PaO (Fm-3m, B1) | measured | density 13.4 g/cm³
KCr(SO4)2(H2O)12 (Pa-3, alum, cubic) | measured | density 1.813 g/cm³
CaMg(CO3)2 (R-3, dolomite, specific gravity) | measured | density 2.9 g/cm³
CaCo(AsO4)(OH) (P212121, cobaltaustinite, calculated from X-ray cell) | measured | density 4.24 g/cm³